Values from experiment

BaBiB11O19 (polycrystal, crystallised from stoichiometric glass, 293 to 573 K) | experimental | linear thermal expansion coefficient 4.98 10⁻⁶/K
C (graphite, along a, 298 K) | experimental | linear thermal expansion coefficient -1.5 10⁻⁶/K
LaB6 (298 to 1273 K) | experimental | linear thermal expansion coefficient 5.7 10⁻⁶/K
Pt0.678Rh0.322 (composition converted from wt%, 293 to 1473 K) | experimental | linear thermal expansion coefficient 11.5 10⁻⁶/K